Laboratory data

Q: What unit cell has been measured for SnP2O7 (Pa-3, K6_1)?
A: a = 7.98 Å.

Task: give the experimental result for Ac2O3 (hexagonal).
Answer: unit cell a = 4.07 Å, c = 6.29 Å